| compound | unit cell, measured |
|---|---|
| Ti0.85Ir0.15 (Im-3m, bcc) | a = 3.22 Å |